Laboratory data

compound, source, refractive index
"CaFeSi2O6 (C2/c, at 589 nm, hedenbergite, middle principal value)", experimental, 1.7
"LiInSe2 (at 550 nm, as-grown crystal, n_Y, middle principal value)", experimental, 2.5
Cd (red light), experimental, 1.3
"C (diamond, visible light)", experimental, 2.4
"Al2SiO5 (at 589 nm, sillimanite (fibrolite), greatest principal value)", experimental, 1.7
"Ag (film, at 700 nm, evaporated)", experimental, 0.075
Ge (infrared transparency range), experimental, 4
"CsYb(SO4)2(H2O)4 (P21/c, at 665 nm, greatest principal value)", experimental, 1.6